Laboratory data

According to lab measurements, PbZr0.53Ti0.47O3 (ceramic, perovskite, approximate, near morphotropic phase boundary) has a piezoelectric coefficient d33 of 300 pC/N. In the laboratory, Na0.52K0.4375Li0.0425Nb0.9175Sb0.04Ta0.0425O3 (ceramic, perovskite) shows a piezoelectric coefficient d33 of 310 pC/N. According to lab measurements, Ba0.844Ca0.156Zr0.096Ti0.904O3 (ceramic, perovskite, 0.15 wt% ZnO added, sintered at 1350 C) has a piezoelectric coefficient d33 of 420 pC/N. According to lab measurements, Bi0.95Dy0.05FeO3 (ceramic, rhombohedral) has a piezoelectric coefficient d33 of 31 pC/N. According to lab measurements, BaTiO3 (ceramic, tetragonal, textured ceramic, 97% texture, along [001]) has a piezoelectric coefficient d33 of 274 pC/N. In the laboratory, PbZr0.965Ti0.035O3 (ceramic, poled, doped with 1 mol% Nb2O5, metastable ferroelectric state) shows a piezoelectric coefficient d33 of 65 pC/N. According to lab measurements, BaTiO3 (tetragonal, poled multidomain, 90° domain size 6 um, along [111], 298 K) has a piezoelectric coefficient d33 of 331 pC/N. According to lab measurements, Na0.47Bi0.47Ba0.06TiO3 (ceramic) has a piezoelectric coefficient d33 of 165 pC/N. In the laboratory, Pb3ZnNb2O9 ([001]c poled, engineered multidomain, domain size about 1 um, along [001]) shows a piezoelectric coefficient d33 of 1100 pC/N. According to lab measurements, K0.44Na0.56NbO3 (ceramic, with KCN sintering additive, poled ceramic) has a piezoelectric coefficient d33 of 98 pC/N. According to lab measurements, BaTiO3 (ceramic, perovskite, tetragonal, poled) has a piezoelectric coefficient d33 of 190 pC/N. In the laboratory, K0.47Na0.53NbO3 (orthorhombic) shows a piezoelectric coefficient d33 of 104 pC/N. According to lab measurements, BaTi0.9Zr0.1O3 (ceramic, rhombohedral, 298 K) has a piezoelectric coefficient d33 of 200 pC/N. According to lab measurements, Bi0.5Na0.35K0.15TiO3 (ceramic) has a piezoelectric coefficient d33 of 160 pC/N. According to lab measurements, PbTiO3 (ceramic, poled ceramic) has a piezoelectric coefficient d33 of 94 pC/N. According to lab measurements, Ba0.95Ca0.05TiO3 (ceramic, 3 wt% CaTiO3) has a piezoelectric coefficient d33 of 135 pC/N. In the laboratory, PbZr0.52Ti0.48O3 (film, effective, poled sol-gel film on Pt/Si, zero bias, along c) shows a piezoelectric coefficient d33 of 84 pC/N. In the laboratory, Pb(Zn0.3017Nb0.6033Ti0.095)O3 (perovskite, morphotropic phase boundary, poled along measurement direction, along [111]) shows a piezoelectric coefficient d33 of 600 pC/N. According to lab measurements, Na0.4512Bi0.4512Ba0.0576Sr0.04TiO3 (ceramic) has a piezoelectric coefficient d33 of 205 pC/N. In the laboratory, Sr2NaNb5O15 (ceramic, tungsten bronze, textured ceramic, 298 K) shows a piezoelectric coefficient d33 of 120 pC/N. According to lab measurements, BaTiO3 (ceramic, poled, grain size 10 um, domain size about 150 nm) has a piezoelectric coefficient d33 of 300 pC/N. According to lab measurements, (Pb0.85Nd0.10)(Ti0.99Mn0.01)O3 (ceramic, perovskite, poled ceramic, 298 K) has a piezoelectric coefficient d33 of 57 pC/N. According to lab measurements, ZnO (P63mc, wurtzite, effective coefficient, bulk sample bonded to substrate, along c) has a piezoelectric coefficient d33 of 9.9 pC/N. In the laboratory, Pb0.85Ca0.15TiO3 (ceramic, poled at 6 kV/mm) shows a piezoelectric coefficient d33 of 75 pC/N.